Mo0.8Rh0.2
Band gap: 0 eV

RhSi3Th
Band gap: 0 eV